{"formula": "Gd22Fe74.6Co3.4", "source": "measured", "magnetic order": "ferrimagnetic"}
{"formula": "Fe2O3 (R-3c, hematite, small spin canting)", "source": "measured", "magnetic order": "antiferromagnetic"}